Laboratory data

formula & method & unit cell \\
\hline
Pu (Fm-3m, δ, A1 (fcc)) & experiment & a = 4.635 Å \\
FeS2 (Pa-3, pyrite, 300 K) & experiment & a = 5.416 Å \\
Pb3Bi(PO4)3 (I-43d, powder, eulytite) & experiment & a = 10.372 Å \\
Mg1.94Fe0.06SiO4 (forsterite, 293 K) & experiment & a = 10.19 Å, b = 5.973 Å, c = 4.74 Å \\
InTeCl (monoclinic) & experiment & c = 7.13 Å \\
HgGa2S4 (chalcopyrite type) & experiment & c = 10.21 Å \\
Yb5Sn3S12 (orthorhombic Pm2_1b) & experiment & a = 3.9 Å, b = 11.46 Å, c = 20.18 Å \\
C60 (ccp) & experiment & a = 14.2 Å \\
YbGaZnO4 (R-3m, (1,1)-type) & experiment & c = 25.15 Å \\
MgO (powder, fine-grained sample, 298 K) & experiment & a = 4.212 Å \\
Na3CeF7 (I4/mmm, tetragonal) & experiment & a = 5.4 Å, c = 10.8 Å \\
URuGa (P-62m, Fe2P type, along c) & experiment & c = 3.818 Å \\
(K0.8Na0.05Rb0.06)2(Al0.6Li0.4)4(Li0.9)2(Al0.4Si3.6)2O20((OH)0.24F0.75)4 (lepidolite 2M1) & experiment & a = 5.209 Å, b = 9.053 Å, c = 20.185 Å \\
H2S & experiment & a = 5.801 Å \\
ThSiO4 (I41/amd, thorite) & experiment & a = 7.133 Å, c = 6.319 Å \\
Tl5.5Zn3.25Al12Si12O48 (Pm-3m, zeolite A) & experiment & a = 12.092 Å \\
DyBa2Cu3O7 (orthorhombic 123 structure, oxygen content 7-δ) & experiment & a = 3.83 Å, b = 3.885 Å, c = 11.709 Å \\
NdCl3(H2O)6 (monoclinic) & experiment & a = 8.005 Å, b = 6.583 Å, c = 9.717 Å \\
AlCu3 (bcc-type, more or less ordered) & experiment & a = 2.94 Å \\
Ga2U (P6/mmm, AlB2 type) & experiment & a = 4.22 Å, c = 4.02 Å \\
DyPtSn (P-62m, Fe2P type) & experiment & a = 7.427 Å, c = 3.981 Å \\
Ca3TiNi(GeO4)3 (Ia-3d, garnet) & experiment & a = 12.341 Å \\
Be(OH)2 (behoite) & experiment & a = 4.53 Å, b = 4.621 Å, c = 7.038 Å \\
(NH4)2IrCl6 (Fm-3m, K2PtCl6 type) & experiment & a = 9.87 Å \\